NiSi2 (cubic) by measurement -> melting point 993 °C
RuO4 (brown) by measurement -> melting point 27 °C